Reported measurements

composition, source, core-level binding energy [eV]
"SnS2 (3d5/2, C 1s read at 286.5 eV, for Sn)", experimental, 487
"TiO2 (2p3/2, for Ti)", experimental, 459
"Tb (4p1/2, for Tb)", experimental, 322
"Cu (3p3/2, for Cu)", experimental, 75
"Ti (Ti 2p, metallic component under passive film, for Ti)", experimental, 454.1
"Cu2S (2p3/2, for S)", experimental, 161.52
"Lu2O3 (film, O 1s, main oxide line, partly amorphous film, for O)", experimental, 529.8
"Tl (5s, for Tl)", experimental, 137